Laboratory data

[experimental] KH2PO4: melting point = 525.6 K